## PbTe (5e+17 carriers per cm³, p-type, 300 K)
Experimental results
electronic permittivity: 33

## In2O3 (film, doped with 1 at% Eu, sprayed film)
Experimental results
electronic permittivity: 3.9

## CuGaS2 (background dielectric constant, at 2.5 μm)
Experimental results
electronic permittivity: 7

## CdS (P63mc, wurtzite)
Experimental results
electronic permittivity: 5.4

## TlCl
Experimental results
electronic permittivity: 4.8

## HgS (α (cinnabar), in the basal plane)
Experimental results
electronic permittivity: 6.2